For Tb2Mo3Si4, the forbidden gap is zero. The accepted value for the forbidden gap of SrTb2S4 is 2.88 eV. Mo6S8Tb has a forbidden gap of 0 eV. It is a metal. The forbidden gap of PbTb2Te4 is 0.49 eV.